Measured properties

Measurements on Ba(ReO4)2 yield a melting point of 799 °C.
By experiment, one obtains for LaCu4 a melting point of 902 °C.
By experiment, one obtains for KNO2 a melting point of 438 °C.
Measurements on B2O3 yield a melting point of 430 °C.